Values from experiment

LiNbO3 (along X, along a) | measured | longitudinal speed of sound 6560 m/s
Sn (rolled, 298 K) | measured | longitudinal speed of sound 3320 m/s
Zn4Si2O7(OH)2(H2O) (hemimorphite, near b-c plane; along = direction cosines, along [0.018,-0.707,0.708], 298 K) | measured | longitudinal speed of sound 5521 m/s
Zn4Si2O7(OH)2(H2O) (hemimorphite, near b-c plane; along = direction cosines, along [0.004,-1.000,0.003], 298 K) | measured | longitudinal speed of sound 6446 m/s
LiNbO3 (quasi-longitudinal, along Cartesian y axis) | measured | longitudinal speed of sound 6837.9 m/s
LiNbO3 (R3c, along X) | measured | longitudinal speed of sound 6548.7 m/s
Au (along [100]) | measured | longitudinal speed of sound 3158 m/s
PbMoO4 | measured | longitudinal speed of sound 3630 m/s
Ta (293 K) | measured | longitudinal speed of sound 4240 m/s
C (diamond, natural diamond, along [100]) | measured | longitudinal speed of sound 17500 m/s
Ti2AlC (211 MAX phase) | measured | longitudinal speed of sound 8500 m/s
Na (293 K) | measured | longitudinal speed of sound 3310 m/s